Values from experiment

Task: give the experimental result for Er.
Answer: Curie-Weiss temperature 42 K

Q: What Curie-Weiss temperature has been measured for TbPdSn (Pnma, TiNiSi type)?
A: -16 K.